Q: What birefringence has been measured for Cs2Mn(SeO4)2(H2O)6 (at 589 nm, monoclinic Tutton's salt)?
A: 0.0088.

Q: What birefringence has been measured for CaCO3 (R-3c, at 1000 nm, calcite)?
A: 0.164.